composition, source, shear modulus [GPa]
"Ti55C45 (polycrystal, hot-pressed, 822 nm grain size)", measured, 189
Pd77.5Ni6Si16.5 (amorphous), measured, 32
"Fe (listed jointly for iron and steel, 298 K)", measured, 80
"Yb2O3 (Ia-3, polycrystal, Mn2O3 type, 298 K)", measured, 73
"Ca3Cr2Si3O12 (uvarovite, garnet, 298 K)", measured, 92
Cu (298 K), measured, 48
"Th0.977Ca0.023O1.977 (ceramic, ThO2 + 0.5 wt% CaO, sintered, 373 K)", measured, 92
"W (maximum and minimum over crystal directions equal, 298 K)", measured, 151